Values from experiment

U was studied experimentally, and its elastic constant C22 equals 199 GPa.